Values from experiment

CuYb5Pb3Se11 (orthorhombic, calculated from X-ray cell) | lab-measured | density 7.818 g/cm³
RaBr2 | lab-measured | density 5.78 g/cm³
BaGa2GeS6 (trigonal, X-ray density) | lab-measured | density 3.902 g/cm³
RuS2 (laurite, 298 K) | lab-measured | density 6.26 g/cm³